In the laboratory, Cs7O (shortest, within Cs11O3 cluster, for Cs-Cs) shows a bond length of 3.76 Å. In the laboratory, Se (grey, hexagonal, mean value, for Se-Se) shows a bond length of 2.374 Å.